Values from experiment

[experimental] Ge (diamond, donor, substitutional, for Sb): defect level below the conduction band = 0.0096 eV
[experimental] Ge (substitutional, acceptor 2-/3-, Arrhenius activation energy, n-type, for Cu): defect level below the conduction band = 0.259 eV
[experimental] Si (donor, interstitial Mg(0), for Mg): defect level below the conduction band = 0.1075 eV
[experimental] SiC (R3m, 15R, donor, thermal ionization energy at nitrogen concentration about 3e18 cm-3, for N): defect level below the conduction band = 0.032 eV
[experimental] SiC (6H, electron trap T1A, n-type N-doped, DLTS activation energy, tentative assignment, for carbon vacancy-carbon antisite complex): defect level below the conduction band = 0.34 eV
[experimental] Si (amorphous, film, hydrogenated a-Si:H, doubly occupied D- state, approximate, for dangling bond): defect level below the conduction band = 0.6 eV
[experimental] GaN (deep Si-associated trap, not the shallow donor, for Si): defect level below the conduction band = 0.37 eV
[experimental] SiC (P63mc, 4H, shallow level, acceptor (0|-), earlier assigned as double acceptor (-|2-), for W): defect level below the conduction band = 0.17 eV
[experimental] Si (donor, for Cs): defect level below the conduction band = 0.3 eV
[experimental] Si (electron trap, for Fe-V-P complex (Fe, vacancy, phosphorus)): defect level below the conduction band = 0.199 eV
[experimental] ZnO (film, acceptor or deep trap, for Cu, 298 K): defect level below the conduction band = 2.5 eV
[experimental] Ge (third acceptor level, substitutional, for Au): defect level below the conduction band = 0.05 eV
[experimental] SiC (P63mc, 4H, donor, for V): defect level below the conduction band = 1.42 eV
[experimental] SiC (6H, R centre, for carbon vacancy): defect level below the conduction band = 1.25 eV
[experimental] Si (substitutional double donor, second ionization (+/2+), for Se): defect level below the conduction band = 0.59 eV
[experimental] Si (acceptor, (0/-), for divacancy): defect level below the conduction band = 0.42 eV